Measured properties

Measurements on SiO2 (amorphous, at 185.5 nm, 298 K) yield a refractive index of 1.5746.